Experimental results

NaCl (75 K) | measured | linear thermal expansion coefficient 18.9 10⁻⁶/K
Co (α, 473 K) | measured | linear thermal expansion coefficient 14.2 10⁻⁶/K
Sn (I41/amd, polycrystal, β (b.c.t.), polycrystalline average from single-crystal data, 293 K) | measured | linear thermal expansion coefficient 22 10⁻⁶/K
SiO2 (amorphous, fused silica, mean from set point to 25 C) | measured | linear thermal expansion coefficient 0.35 10⁻⁶/K
Ga0.47In0.53As | measured | linear thermal expansion coefficient 5.7 10⁻⁶/K
Hf (P63/mmc, hcp, 298 K) | measured | linear thermal expansion coefficient 5.6 10⁻⁶/K
ZrB2 (hexagonal, 298 to 1273 K) | measured | linear thermal expansion coefficient 6.8 10⁻⁶/K
U (α (orthorhombic), along [001], 298 to 923 K) | measured | linear thermal expansion coefficient 34.2 10⁻⁶/K
C (Fd-3m, diamond, natural diamond, 300 K) | measured | linear thermal expansion coefficient 1 10⁻⁶/K
Al0.03Ga0.97As (300 K) | measured | linear thermal expansion coefficient 6.6 10⁻⁶/K
In (in the basal plane, 293 K) | measured | linear thermal expansion coefficient 52.9 10⁻⁶/K
CuInTe2 | measured | linear thermal expansion coefficient 7.1 10⁻⁶/K